Values from experiment

- Al2O3 (corundum, along c): linear thermal expansion coefficient (experimental) 9 10⁻⁶/K